By experiment, one obtains for AuCl (rhomb, 298 K) a formation enthalpy of -36.4 kJ/mol.
By experiment, one obtains for KClO4 (298 K) a formation enthalpy of -433.3 kJ/mol.
Measurements on B3O3F3 (298.15 K) yield a formation enthalpy of -2454 kJ/mol.
By experiment, one obtains for Mn3Al2Si3O12 (spessartine, 298 K) a formation enthalpy of -5693.6 kJ/mol.
Measurements on AlF3 (hexagonal, 298 K) yield a formation enthalpy of -1510.4 kJ/mol.
Measurements on Cs3PO4 (298 K) yield a formation enthalpy of -1909 kJ/mol.
Measurements on Na6Si2O7 (298 K) yield a formation enthalpy of -3583 kJ/mol.
By experiment, one obtains for Si3N4 (298.15 K) a formation enthalpy of -787.8 kJ/mol.